Laboratory data

Researchers measured Au (thin rod) and found that its Young's modulus is 81.2 GPa.
Researchers measured SiO2 (amorphous, fiber) and found that its Young's modulus is 70 GPa.
When TiO2 (ceramic, density 3.97 g/cm3) is measured, the Young's modulus is 230 GPa.
When Mg (maximum over crystal directions, 298 K) is measured, the Young's modulus is 50.6 GPa.
When Gd is measured, the Young's modulus is 56.29 GPa.
Researchers measured Be2C (1103 K) and found that its Young's modulus is 241.24 GPa.
When Cr3C2 (Pnma, D5_10) is measured, the Young's modulus is 373 GPa.
When Fe (Im-3m, polycrystal, α, bcc, 298 K) is measured, the Young's modulus is 208 GPa.
When Al (polycrystal, random orientation) is measured, the Young's modulus is 69 GPa.
When Al2O3 (ceramic, 99% alumina ceramic, density 3.83 g/cm3, 300 K) is measured, the Young's modulus is 372.32 GPa.
When Be17Nb2 (hR19) is measured, the Young's modulus is 320 GPa.
When Ni3Al (Pm-3m, L1_2) is measured, the Young's modulus is 203.1 GPa.
Researchers measured P (black phosphorus, few layers, approximate, along zigzag) and found that its Young's modulus is 58.6 GPa.
When Al6Si2O13 (ceramic, mullite, dense, single-phase, 298 K) is measured, the Young's modulus is 230 GPa.
When SiC (ceramic, hexagonal (α), high purity, hot-pressed powder, 293 K) is measured, the Young's modulus is 448 GPa.
Researchers measured Cu (polycrystal, 99.996% Cu, annealed rod) and found that its Young's modulus is 112 GPa.
When H2O (ice, 269 K) is measured, the Young's modulus is 10 GPa.
When Sn (tetragonal) is measured, the Young's modulus is 49.9 GPa.
Researchers measured Al2O3 (ceramic, 99.5% alumina, >99% dense, microwave-annealed 1400 C, 20 mm tile) and found that its Young's modulus is 373.2 GPa.
When Sn (tetragonal) is measured, the Young's modulus is 51 GPa.
When Si3N4 (ceramic, hot-pressed, typical value) is measured, the Young's modulus is 300 GPa.
Researchers measured Au (film, electroplated, 2-3 um thick) and found that its Young's modulus is 98.5 GPa.
When Ti (polycrystal, commercially pure, ASTM F67) is measured, the Young's modulus is 110 GPa.
When TaSi2 (1533 K) is measured, the Young's modulus is 338 GPa.
When Ni (polycrystal, soft, 293 K) is measured, the Young's modulus is 199.3 GPa.
When Mg2Al4Si5O18 (ceramic, cordierite, hot-pressed whisker-free matrix) is measured, the Young's modulus is 140 GPa.
Researchers measured Si (film, polycrystalline LPCVD film, 3.5 um thick) and found that its Young's modulus is 170 GPa.
Researchers measured Mn (polycrystal, complex cubic) and found that its Young's modulus is 191 GPa.
Researchers measured AlN (ceramic) and found that its Young's modulus is 314 GPa.
Researchers measured TiAl (P4/mmm, polycrystal, L1_0 (gamma), single-phase, composition off-stoichiometric, as extruded, 1273 K) and found that its Young's modulus is 91 GPa.
Researchers measured Al2O3 (ceramic, hot pressed) and found that its Young's modulus is 390 GPa.
When Sn (polycrystal, rod, 291 K) is measured, the Young's modulus is 54.33 GPa.